{"formula": "Sn (β (tetragonal))", "source": "lab-measured", "density [g/cm³]": 7.29}
{"formula": "MgSO4(H2O)7 (epsomite, 293 K)", "source": "lab-measured", "density [g/cm³]": 1.68}
{"formula": "FeSO4(H2O)6 (C2/c, ferrohexahydrite, calculated from X-ray cell)", "source": "lab-measured", "density [g/cm³]": 1.934}
{"formula": "Cu (technical-grade copper)", "source": "lab-measured", "density [g/cm³]": 8.9}